Values from experiment

[experimental] PbMoO4: elastic constant C33 = 93.2 GPa
[experimental] Al2BeO4 (chrysoberyl, 298 K): elastic constant C33 = 465.8 GPa